Experiment gives KCoF3 (cubic perovskite) a Néel temperature of 114 K.

Experiment gives Ba2CoWO6 (B-site ordered perovskite) a Néel temperature of 17 K.

Experiment gives CdMn2O4 (spinel) a Néel temperature of 70 K.

Experiments find that Mn2O3 has a Néel temperature of 80 K.

Experiments find that Cr3Se4 (monoclinic) has a Néel temperature of 80 K.

Experiments find that DyAsO4 (zircon type (orthorhombic below Jahn-Teller transition)) has a Néel temperature of 2.4 K.

Experiments find that V3O5 has a Néel temperature of 70 K.

Experiments find that Ce3Pd20Si6 (Fm-3m, Cr23C6 type, zero field, lower of two transitions) has a Néel temperature of 0.24 K.

Experiments find that Cr3Se4 has a Néel temperature of 82 K.

Experiment gives TbFe6Ge6 a Néel temperature of 480 K.

Experiments find that NdBa2Cu3O6.35 (upper transition, Cu plane spins) has a Néel temperature of 230 K.

Experiment gives CuSO4(H2O)5 (triclinic, half of the Cu dipoles order) a Néel temperature of 0.029 K.

Experiments find that SmCrO3 has a Néel temperature of 192 K.

Experiment gives LaFeO3 (orthorhombic perovskite) a Néel temperature of 740 K.

Experiments find that Ho has a Néel temperature of 132 K.

Experiments find that LaOFeAs (spin density wave order, approximate) has a Néel temperature of 138 K.

Experiments find that CeSi (Pnma, FeB type) has a Néel temperature of 5.8 K.

Experiments find that Sr2IrO4 (I41/acd, canted antiferromagnet, approximate value) has a Néel temperature of 225 K.

Experiment gives HoAgSn a Néel temperature of 15 K.

Experiments find that YBa2Cu3O6.2 (upper transition, ordering of Cu(2) plane sites) has a Néel temperature of 400 K.

Experiments find that YFeO3 (weak ferromagnet (canted antiferromagnet)) has a Néel temperature of 648 K.

Experiments find that FeBO3 (R-3c, calcite type, canted antiferromagnet (weak ferromagnet)) has a Néel temperature of 350 K.

Experiments find that Mn (I-43m, α-Mn) has a Néel temperature of 95 K.

Experiments find that Co0.995Cr0.0033O (powder, rock-salt, cation-deficient solid solution) has a Néel temperature of 291 K.

Experiment gives YBa2(Cu0.94Fe0.06)3O7.2 (ordering of Fe on Cu(1) sites, approximate) a Néel temperature of 18 K.

Experiments find that Cr0.860Ru0.140 has a Néel temperature of 276 K.

Experiments find that Tb0.359Y0.641 has a Néel temperature of 120 K.

Experiment gives Ni0.47Co0.53O a Néel temperature of 401 K.

Experiment gives Tm (sinusoidal collinear to paramagnet) a Néel temperature of 58 K.

Experiments find that NdFeAsO (rare-earth sublattice ordering) has a Néel temperature of 2 K.

Experiment gives Gd2PdGe3 (AlB2-derived hexagonal) a Néel temperature of 10 K.

Experiment gives YbMnO3 (orthorhombic, Yb moment ordering, not Mn; approximate) a Néel temperature of 2 K.